Experimental results

compound	unit cell (measured)
TiO2 (α-PbO2 type)	a = 4.55 Å, b = 5.47 Å, c = 4.9 Å